By experiment, one obtains for RbO2 (CaC2 type) a melting point of 685 K.